E_g(thallium arsenic selenide (Tl3AsSe3)) = 1.3 eV. PdTl2 is a metal (E_g = 0 eV).